Ag2CdGeS4 possesses a bandgap of 2.32 eV. The conduction band of Cu2BaSnS4 lies approximately 1.95 eV above its valence band.